Ti (β, for Ti, 1173 to 1853 K) | experimental | activation energy of diffusion 1.5857 eV
HfO2 (ceramic, monoclinic, bulk tracer diffusion, approximate value, for O) | experimental | activation energy of diffusion 0.5 eV